composition & method & Young's modulus [GPa] \\
\hline
Mo (continuous fibre, along its axis) & experiment & 359 \\
Al2O3 (ceramic, dense, 99.5% Al2O3) & experiment & 356.96 \\
Ti (commercially pure) & experiment & 116 \\
Te (A8) & experiment & 47.07 \\
Ir & experiment & 519.75 \\
Y2O3 (ceramic, Raytran yttria) & experiment & 164 \\
Pt & experiment & 184 \\
C (graphite, whisker, tensile along whisker axis) & experiment & 703 \\
Au & experiment & 83 \\
SiC & experiment & 411.88 \\
Si3N4 (whisker, tensile along whisker axis) & experiment & 380 \\
ZrO2 (823 K) & experiment & 214 \\
Fe40Ni40B20 (amorphous, 298 K) & experiment & 159.7 \\
Pt (film) & experiment & 139.7 \\
C (Fd-3m, diamond) & experiment & 1075 \\
Co58Ta7B35 (amorphous) & experiment & 240.6 \\
Fe (Im-3m, bcc) & experiment & 211.8 \\
Zr2SnC (polycrystal) & experiment & 178 \\
V (Im-3m, bcc) & experiment & 140 \\
W (continuous fibre, along its axis) & experiment & 407 \\
Ta2O5 (film, ion-beam sputtered, 150 nm on fused silica, nanoindentation) & experiment & 116 \\
Zr (P63/mmc, hcp α, along c) & experiment & 125 \\
Ni (298 K) & experiment & 206.9 \\
Bi2Se3 (film, on c-plane sapphire, approximate) & experiment & 70 \\
Ti0.68Ta0.32 (β, approximate value, Ti-64Ta mass%) & experiment & 50 \\
Sn (polycrystal, annealed, commercial purity) & experiment & 47 \\
Si3N4 (ceramic, hot pressed, zero porosity, 293 K) & experiment & 320 \\
Ni (along [100]) & experiment & 130 \\
Al (fcc, along [100], 298 K) & experiment & 63.43 \\
W (Im-3m, A2) & experiment & 402 \\
Cu (polycrystal, drawn, 98.82% Cu) & experiment & 122.94 \\
Ho2O3 (ceramic, extrapolated to zero porosity, 298 K) & experiment & 172 \\